Laboratory data

YBa2Cu2.8Co0.2O6.48 (powder, second, lower transition: Cu1 chain-site ordering, approximate) by measurement -> Néel temperature 75 K
BiFeO3 (perovskite, G-type, approximate) by measurement -> Néel temperature 640 K
La2NiO4.05 (Cmce, orthorhombic Cmca, 3D Néel order, oxygen excess about 0.05) by measurement -> Néel temperature 68 K
DyVO4 (zircon type, orthorhombic below Jahn-Teller transition) by measurement -> Néel temperature 3 K